- AlCl3(H2O)6 (R-3c, trigonal): density (measured) 1.7 g/cm³
- Sr2DySbO6 (tetragonal): density (measured) 6.6 g/cm³
- SiC (β, whisker): density (measured) 3.2 g/cm³
- SrTiO3 (theoretical full density): density (measured) 5.1 g/cm³
- Cr(NH3)6Cl3(H2O): density (measured) 1.6 g/cm³
- TaC: density (measured) 15 g/cm³
- RbClO3 (298 K): density (measured) 3.2 g/cm³
- InBr (Cmcm, orthorhombic): density (measured) 5 g/cm³